{"formula": "Cu3(CO3)2(OH)2 (P21, azurite, monomer Cu site, for Cu)", "source": "lab-measured", "ordered moment [μB]": 0.68}
{"formula": "TlBa2YCu2O7 (tetragonal, average per Cu, well below Neel temperature, for Cu)", "source": "lab-measured", "ordered moment [μB]": 0.52}
{"formula": "CeZn2 (Imma, orthorhombic, for Ce, 4.2 K)", "source": "lab-measured", "ordered moment [μB]": 1.6}
{"formula": "HoNiGe (Pnma, TiNiSi type, for Ho)", "source": "lab-measured", "ordered moment [μB]": 9.98}
{"formula": "Fe2TeO6 (P42/mnm, trirutile, for Fe, along c, 4.2 K)", "source": "lab-measured", "ordered moment [μB]": 4.19}
{"formula": "DyBa2Cu3O6.54 (powder, approximate, for Dy)", "source": "lab-measured", "ordered moment [μB]": 7}
{"formula": "NiS2 (antiferromagnetic phase, for Ni)", "source": "lab-measured", "ordered moment [μB]": 1.17}
{"formula": "Cr1.95Fe0.05Al (for Cr)", "source": "lab-measured", "ordered moment [μB]": 0.84}
{"formula": "TbAu2Si2 (powder, for Tb, along [110])", "source": "lab-measured", "ordered moment [μB]": 8.7}
{"formula": "Nd2Fe14BH4 (P42/mnm, 4g site, for Nd, 300 K)", "source": "lab-measured", "ordered moment [μB]": 2.2}
{"formula": "Fe0.66Ni0.34 (disordered invar alloy, for Fe, 300 K)", "source": "lab-measured", "ordered moment [μB]": 1.8}
{"formula": "CsVBr3 (P63/mmc, CsNiCl3 type, for V)", "source": "lab-measured", "ordered moment [μB]": 1.87}
{"formula": "Ni3Fe (chemically ordered, for Ni)", "source": "lab-measured", "ordered moment [μB]": 0.62}
{"formula": "MnFe2O4 (Fd-3m, spinel, tetrahedral A-site average, about 81% Mn, rest Fe, for Mn, 300 K)", "source": "lab-measured", "ordered moment [μB]": 4.33}
{"formula": "Nd (P63/mmc, dhcp, cubic sites, modulation amplitude, below 7.5 K, for Nd, in the basal plane)", "source": "lab-measured", "ordered moment [μB]": 1.8}
{"formula": "ZnNMn3 (Mn(1,2) sites, noncollinear phase below 140 K, for Mn)", "source": "lab-measured", "ordered moment [μB]": 0.61}
{"formula": "KFeF3 (perovskite, for Fe)", "source": "lab-measured", "ordered moment [μB]": 4.4}
{"formula": "Cr2O3 (R-3c, for Cr, 4.2 K)", "source": "lab-measured", "ordered moment [μB]": 2.8}
{"formula": "CuCr2Se4 (Fd-3m, spinel, B site, for Cr, 298 K)", "source": "lab-measured", "ordered moment [μB]": 2.3179}
{"formula": "Mn0.80Pd1.20 (P4/mmm, CuAuI type, for Mn, 298 K)", "source": "lab-measured", "ordered moment [μB]": 4.2}
{"formula": "CeMnSi2 (Cmcm, TbFeSi2 type, for Ce)", "source": "lab-measured", "ordered moment [μB]": 0.23}
{"formula": "Mn3ZnN (Pm-3m, cubic, Mn I site, for Mn, 140 to 183 K)", "source": "lab-measured", "ordered moment [μB]": 1.21}
{"formula": "TbP (Fm-3m, for Tb)", "source": "lab-measured", "ordered moment [μB]": 6.2}
{"formula": "Fe (Fm-3m, fcc, metastable fcc phase, for Fe)", "source": "lab-measured", "ordered moment [μB]": 0.7}